MgV2O4 | measured | magnetic order antiferromagnetic